Measured properties

Measurements on Ca10(PO4)6(OH)1.9F0.1 (P63/m, apatite) yield a unit cell of a = 9.42 Å.
By experiment, one obtains for Al2SiO5 (sillimanite, 298 K) a unit cell of a = 7.44 Å, c = 5.75 Å.
By experiment, one obtains for LuAlB4 (powder, YCrB4 type) a unit cell of a = 5.91 Å, b = 11.44 Å, c = 3.48 Å.
Measurements on Al2(PO4)F2(OH)(H2O)7 (fluellite) yield a unit cell of b = 21.18 Å, c = 8.54 Å.
By experiment, one obtains for LiBi (α, tetragonal) a unit cell of a = 3.36 Å, c = 4.25 Å.
By experiment, one obtains for MnO2 (γ (nsutite), hexagonal cell, tunnel intergrowth) a unit cell of a = 9.65 Å, c = 4.43 Å.
By experiment, one obtains for NbC0.92 (fcc) a unit cell of a = 4.46 Å.
Measurements on Cs2MnCl4 (I4/mmm, powder, α, K2NiF4 type, along c) yield a unit cell of c = 17 Å.
By experiment, one obtains for Mn4N0.85 (Pm-3m, ε, cubic perovskite type, 293 K) a unit cell of a = 3.85 Å.
By experiment, one obtains for NpH2.50 (cubic, 300 K) a unit cell of a = 5.35 Å.
By experiment, one obtains for MgAl2O4 a unit cell of a = 8.09 Å.
Measurements on BaDy2Se4 (CaFe2O4 type) yield a unit cell of a = 12.73 Å, b = 15.11 Å, c = 4.22 Å.
By experiment, one obtains for MgGa2O4 (Fd-3m, spinel, mainly inverse cation distribution) a unit cell of a = 8.28 Å.
By experiment, one obtains for CaFeSiO4 (kirschsteinite) a unit cell of a = 4.88 Å, b = 11.17 Å, c = 6.45 Å.
Measurements on FeS (P4/nmm, mackinawite, sulfur-deficient FeS1-x, x 0.04-0.07) yield a unit cell of a = 3.67 Å, c = 5.03 Å.
By experiment, one obtains for HgI2 (P42/nmc, red, tetragonal (C13)) a unit cell of a = 4.36 Å.
By experiment, one obtains for NH4I (Fm-3m, NaCl type, phase stable above -17.6 C) a unit cell of a = 7.24 Å.
Measurements on CaMgSiO4 (monticellite (olivine), 298 K) yield a unit cell of a = 4.82 Å, b = 11.11 Å, c = 6.38 Å.
By experiment, one obtains for DyGdLuTbTm (hcp) a unit cell of a = 3.59 Å, c = 5.65 Å.
By experiment, one obtains for KB5O8 (β) a unit cell of a = 7.42 Å.
By experiment, one obtains for Ca (P63/mmc, β, hcp, high-temperature phase) a unit cell of a = 3.94 Å, c = 6.44 Å.
Measurements on AgBi3S5 (pavonite homologue N=5) yield a unit cell of a = 13.31 Å, b = 4.04 Å, c = 16.42 Å.
Measurements on Co0.6Cd0.4Fe2O4 (Fd-3m, ceramic, cubic spinel, 298 K) yield a unit cell of a = 8.44 Å.
Measurements on Rb (body-centered cubic, 100 K) yield a unit cell of a = 5.63 Å.
By experiment, one obtains for Nd(OH)2NO3(H2O) (powder) a unit cell of a = 21 Å, b = 3.88 Å, c = 6.28 Å.
Measurements on Ag2S (Im-3m, β-Ag2S argentite, bcc, 523 K) yield a unit cell of a = 4.89 Å.
Measurements on Rb2S (Fm-3m, CaF2 type (C1)) yield a unit cell of a = 7.64 Å.
By experiment, one obtains for HgTl8 (bcc-type, more or less ordered) a unit cell of a = 3.82 Å.
By experiment, one obtains for Co7W6 (hR13) a unit cell of a = 4.73 Å.
Measurements on LiMgSb (antifluorite type) yield a unit cell of a = 6.62 Å.
By experiment, one obtains for Na8Mg2Al12Si12O48 (Fm-3c, powder, zeolite A, dehydrated, small residual water) a unit cell of a = 24.42 Å.
By experiment, one obtains for CaCsP3O9 (orthorhombic, Pmcn setting) a unit cell of a = 7.52 Å, b = 12.77 Å, c = 10.06 Å.